Reported measurements

When NdVO3 (GdFeO3 type) is measured, the unit cell is a = 5.44 Å, b = 5.589 Å, c = 7.733 Å.
When Cu2HgSiTe4 (tetragonal) is measured, the unit cell is a = 6.095 Å.
Researchers measured CaHPO4(H2O)2 (brushite) and found that its unit cell is a = 5.812 Å, b = 15.18 Å, c = 6.239 Å.
Researchers measured Pb10(PO4)6(OH)2 (P63/m, apatite) and found that its unit cell is a = 9.861 Å.
Researchers measured Li0.22TiS2 (powder, single-layer trigonal) and found that its unit cell is c = 6.011 Å.
Researchers measured NdSI (R-3m, SmSI type) and found that its unit cell is a = 4.6 Å, c = 32.7 Å.
Researchers measured Li15Ge4 (I-43d, Cu15Si4 type (D8_6)) and found that its unit cell is a = 10.78 Å.
When Si3N4 (hexagonal) is measured, the unit cell is a = 7.753 Å.
When (Mn0.903Fe0.097)2O3 (Ia-3, cubic bixbyite, 296 K) is measured, the unit cell is a = 9.416 Å.
Researchers measured Ga2Se3 (I41/acd, β, ordered-vacancy zincblende type, tetragonal) and found that its unit cell is a = 23.235 Å, c = 10.828 Å.
Researchers measured TlPdF3 (Pm-3m, cubic perovskite) and found that its unit cell is a = 4.301 Å.
Researchers measured Al2O3 (trigonal) and found that its unit cell is a = 4.758 Å, c = 12.991 Å.
When CsHF2 (I4/mcm, α, 313 K) is measured, the unit cell is a = 6.14 Å, c = 7.84 Å.
When Cs11RbO3 (243 K) is measured, the unit cell is a = 16.464 Å, b = 13.683 Å, c = 9.092 Å.
When NaPrO2 (tetragonal α-LiFeO2 structure) is measured, the unit cell is a = 4.763 Å, c = 10.966 Å.
When Ga (A11 (Ga type), Abma setting) is measured, the unit cell is a = 4.52 Å, b = 4.51 Å, c = 7.64 Å.
When KMnF3 (P4/mbm, tetragonal distorted perovskite, 50 K) is measured, the unit cell is a = 5.894 Å, c = 8.348 Å.
Researchers measured SiC (hexagonal polytypes) and found that its unit cell is a = 3.078 Å.
Researchers measured SiO2 (α-tridymite, monoclinic) and found that its unit cell is a = 18.45 Å, b = 4.99 Å.
When Ba4LiNb3O12 (P63mc, 8H perovskite) is measured, the unit cell is a = 5.803 Å, c = 19.076 Å.
When Fe2GeO4 (Fd-3m, powder, spinel) is measured, the unit cell is a = 8.408 Å.
Researchers measured Nb5Si3 (I4/mcm, α, Cr5B3 type) and found that its unit cell is a = 6.571 Å, c = 11.889 Å.
Researchers measured NpRh2Sn (polycrystal, Fe3C type, 8% Np/Rh antisite disorder, as-cast, 298 K) and found that its unit cell is a = 9.721 Å, b = 4.422 Å, c = 6.904 Å.
Researchers measured Ca(BH4)2 (powder, Pbca, 300 K) and found that its unit cell is a = 13.058 Å, b = 8.388 Å, c = 7.511 Å.